{"formula": "TlBa2Ca3Cu4O11 (tetragonal)", "source": "experimental", "superconducting temperature [K]": 112}